Q: What linear thermal expansion coefficient has been measured for BeO (293 to 1273 K)?
A: 9.1 10⁻⁶/K.

Q: What linear thermal expansion coefficient has been measured for Re?
A: 6.1 10⁻⁶/K.

Task: give the experimental result for SiC (ceramic, sintered with BeO additive, 298 to 673 K).
Answer: linear thermal expansion coefficient 3.7 10⁻⁶/K

Q: What linear thermal expansion coefficient has been measured for Pu (α)?
A: 51 10⁻⁶/K.

Q: What linear thermal expansion coefficient has been measured for Al (294 K)?
A: 21.8 10⁻⁶/K.

Task: give the experimental result for Zn (293 to 373 K).
Answer: linear thermal expansion coefficient 30.7 10⁻⁶/K

Task: give the experimental result for Mg (P63/mmc, hcp, along a, 293 K).
Answer: linear thermal expansion coefficient 25.4 10⁻⁶/K

Task: give the experimental result for Mg2SiO4 (Pnma, forsterite, olivine type, mean over directions, 313 K).
Answer: linear thermal expansion coefficient 11 10⁻⁶/K

Task: give the experimental result for KCl (500 K).
Answer: linear thermal expansion coefficient 42.8 10⁻⁶/K

Q: What linear thermal expansion coefficient has been measured for BN (ceramic, hexagonal, graphite-like, hot-pressed, textured, parallel to pressing direction, 294 to 1255 K)?
A: 7.51 10⁻⁶/K.

Task: give the experimental result for Al2O3 (sapphire, 298 to 973 K).
Answer: linear thermal expansion coefficient 8.7 10⁻⁶/K

Task: give the experimental result for CdHg(SCN)4 (along c, 298 to 473 K).
Answer: linear thermal expansion coefficient 228 10⁻⁶/K

Task: give the experimental result for Ni (Fm-3m, fcc).
Answer: linear thermal expansion coefficient 13.8 10⁻⁶/K

Task: give the experimental result for Fe3Al (Fm-3m, DO3).
Answer: linear thermal expansion coefficient 19 10⁻⁶/K

Q: What linear thermal expansion coefficient has been measured for TiO2 (P42/mnm, rutile, along a, 298 to 1873 K)?
A: 8.9 10⁻⁶/K.

Q: What linear thermal expansion coefficient has been measured for AlN (hexagonal, along c)?
A: 4.15 10⁻⁶/K.

Q: What linear thermal expansion coefficient has been measured for Ti (99.0% pure, 293 to 366 K)?
A: 8.64 10⁻⁶/K.

Q: What linear thermal expansion coefficient has been measured for SiC (ceramic, hot isostatically pressed, 0% open porosity, 293 to 1273 K)?
A: 4.5 10⁻⁶/K.

Q: What linear thermal expansion coefficient has been measured for Pd (85 K)?
A: 7 10⁻⁶/K.

Q: What linear thermal expansion coefficient has been measured for Fe0.75Pt0.25 (cubic, 298 K)?
A: -30 10⁻⁶/K.

Task: give the experimental result for SiC (ceramic, commercial dense grade C-600).
Answer: linear thermal expansion coefficient 4.2 10⁻⁶/K

Q: What linear thermal expansion coefficient has been measured for MgO (fused material)?
A: 13.4 10⁻⁶/K.

Q: What linear thermal expansion coefficient has been measured for W (metallic wire)?
A: 4.5 10⁻⁶/K.

Task: give the experimental result for Te (polycrystal, hexagonal, 295 K).
Answer: linear thermal expansion coefficient 17 10⁻⁶/K

Q: What linear thermal expansion coefficient has been measured for Ni?
A: 12.7 10⁻⁶/K.

Task: give the experimental result for Al0.997Zr0.003 (polycrystal, rapidly quenched foil, 1.0 wt% Zr, 293 K).
Answer: linear thermal expansion coefficient 21.91 10⁻⁶/K

Task: give the experimental result for WC (ceramic, typical value, 293 to 1273 K).
Answer: linear thermal expansion coefficient 5.4 10⁻⁶/K

Q: What linear thermal expansion coefficient has been measured for CuO (293 to 873 K)?
A: 9.3 10⁻⁶/K.

Q: What linear thermal expansion coefficient has been measured for SiC (below 500 C)?
A: 3.8 10⁻⁶/K.

Task: give the experimental result for Pr0.7Ca0.3MnO3.
Answer: linear thermal expansion coefficient 11.9 10⁻⁶/K

Q: What linear thermal expansion coefficient has been measured for AgI (γ, 120 to 300 K)?
A: -1.6 10⁻⁶/K.

Q: What linear thermal expansion coefficient has been measured for ZrH1.54?
A: 14.2 10⁻⁶/K.